| formula | longitudinal speed of sound [m/s], experimental |
|---|---|
| Cd3As2 (polycrystal) | 3550 |
| NH4H2PO4 (along c) | 4300 |
| Zn4Si2O7(OH)2(H2O) (hemimorphite, near b-c plane; along = direction cosines, along [-0.003,0.708,0.706], 298 K) | 5610 |
| UO2 (Fm-3m, ceramic, fluorite, corrected to full density, 300 K) | 5360 |
| Be (P63/mmc, hcp) | 12600 |
| NaCN (Fm-3m, cubic, NaCl type (NaCN I), along [111], 353 K) | 3430 |
| TeO2 (P41212, paratellurite, from elastic constants, along [001]) | 4200 |
| Cd (from measured elastic properties) | 2780 |